{"formula": "LaF3 (trigonal, 298 K)", "source": "measured", "elastic constant C11 [GPa]": 180}
{"formula": "WC", "source": "measured", "elastic constant C11 [GPa]": 720}
{"formula": "Ag (adiabatic, 0 K)", "source": "measured", "elastic constant C11 [GPa]": 131.5}
{"formula": "RbI (120 K)", "source": "measured", "elastic constant C11 [GPa]": 29.88}
{"formula": "Mg1.84Fe0.16SiO4 (olivine, 298 K)", "source": "measured", "elastic constant C11 [GPa]": 319}
{"formula": "Ba2Si2TiO8 (fresnoite, 298 K)", "source": "measured", "elastic constant C11 [GPa]": 166}
{"formula": "RbBr (Fm-3m, rock-salt)", "source": "measured", "elastic constant C11 [GPa]": 31}
{"formula": "Eu3Fe5O12 (Ia-3d, garnet)", "source": "measured", "elastic constant C11 [GPa]": 251}
{"formula": "Ni0.50Mn0.284Ga0.216 (5M martensite, pseudo-tetragonal)", "source": "measured", "elastic constant C11 [GPa]": 179}
{"formula": "NaNO3 (nitratine, 298 K)", "source": "measured", "elastic constant C11 [GPa]": 54.6}
{"formula": "BaO (Fm-3m, rocksalt)", "source": "measured", "elastic constant C11 [GPa]": 121}
{"formula": "Fe (Im-3m, bcc, 300 K)", "source": "measured", "elastic constant C11 [GPa]": 225.9}